Reported measurements

formula, source, elastic constant C11 [GPa]
"Mg2.21Fe0.57Ca0.30Al1.80Cr0.12Si3O12 (garnet, 298 K)", lab-measured, 296.6
Ge (298 K), lab-measured, 124
"GaSb (F-43m, zincblende, 298 K)", lab-measured, 88.42
NaClO3 (cubic), lab-measured, 49.6